LiCl (low temperature) was studied experimentally, and its static permittivity equals 10.92. As measured, Sr0.5Ba0.5Nb2O6 (typical value, pyroelectric detector material, along c, 298 K) is found to have a static permittivity of 400. As measured, SrGa2S4 (orthorhombic) is found to have a static permittivity of 14. ZnS (P63mc, wurtzite, unclamped, along c) was studied experimentally, and its static permittivity equals 8.7. As measured, LiNbO3 (low frequency, in the basal plane) is found to have a static permittivity of 79. As measured, TiO2 (rutile, in the basal plane, 298 K) is found to have a static permittivity of 86. Gd2O3 (Ia-3, cubic anti-bixbyite) was studied experimentally, and its static permittivity equals 14. As measured, N2O (solid, 70 K) is found to have a static permittivity of 2.023. KH2PO4 (low frequency (audio or lower), along c) was studied experimentally, and its static permittivity equals 21. SrZrO3 (ceramic, perovskite, approximate) was studied experimentally, and its static permittivity equals 30. As measured, NiWO4 (epsilon11, at 5-500 kHz, along x1, 298 K) is found to have a static permittivity of 17.4. Ba4Sm9.33Ti18O54 (ceramic, at 5 GHz, spark plasma sintered) was studied experimentally, and its static permittivity equals 81.2.